Hf (300 K) was studied experimentally, and its heat capacity equals 25 J/(mol K).
As measured, Pt (fcc, 273 K) is found to have a heat capacity of 25 J/(mol K).
As measured, Fe3O4 (magnetite, 273 K) is found to have a heat capacity of 146 J/(mol K).
As measured, Ag6In4.4Sb61Te28.6 (film, crystalline phase) is found to have a heat capacity of 2570 J/(mol K).
Dy (298 K) was studied experimentally, and its heat capacity equals 28 J/(mol K).
Bi (trigonal, 298 K) was studied experimentally, and its heat capacity equals 26 J/(mol K).
MoO3 (from polynomial fit to data, 298.15 K) was studied experimentally, and its heat capacity equals 74 J/(mol K).
V2O5 (298 K) was studied experimentally, and its heat capacity equals 128 J/(mol K).
As measured, Al (electroplated, 298 K) is found to have a heat capacity of 24 J/(mol K).
Zn (mean specific heat) was studied experimentally, and its heat capacity equals 26 J/(mol K).
As measured, AlP (300 K) is found to have a heat capacity of 42 J/(mol K).
As measured, In (from polynomial fit to data, 298.15 K) is found to have a heat capacity of 27 J/(mol K).